Experimental results

- NiF2 (298.15 K): heat capacity (experimental) 64.03 J/(mol K)
- KMnO4 (298.15 K): heat capacity (experimental) 117.6 J/(mol K)
- ZnTe (F-43m, zincblende): heat capacity (experimental) 46.86 J/(mol K)
- Sn (labelled c_v in source, 293 K): heat capacity (experimental) 26.9 J/(mol K)
- Al2O3 (R-3c, α (sapphire), smoothed by polynomial fit, 300 K): heat capacity (experimental) 79.4 J/(mol K)
- CuO (298 K): heat capacity (experimental) 42 J/(mol K)
- NaCl: heat capacity (experimental) 53.8 J/(mol K)
- HgSe (F-43m, tiemannite, 298 K): heat capacity (experimental) 53.6 J/(mol K)
- SiC (cubic, 298 K): heat capacity (experimental) 26.9 J/(mol K)
- Nb (Im-3m, bcc, 273 K): heat capacity (experimental) 25 J/(mol K)
- CuSO4(H2O) (monoclinic, 298 K): heat capacity (experimental) 130.9 J/(mol K)
- Mo (mean over range, 273 to 373 K): heat capacity (experimental) 24.89 J/(mol K)
- BaSO4 (barite, 291 K): heat capacity (experimental) 107 J/(mol K)
- Al (298 K): heat capacity (experimental) 23.89 J/(mol K)
- MoCl4 (298 K): heat capacity (experimental) 128 J/(mol K)
- Al (mean over 20 to 100 C, 293 to 373 K): heat capacity (experimental) 24.2 J/(mol K)